Experimental results

| composition | refractive index, measured |
|---|---|
| CaCO3 (R-3c, at 546.1 nm, calcite, along c, 291 K) | 1.4879 |
| NaCl (at 25800 nm) | 1.229 |
| LiTaO3 (at 589.3 nm, along c, 293 K) | 2.191 |
| Al2O3 (R-3c, at 7143 nm, corundum, in the basal plane, 298 K) | 1.459 |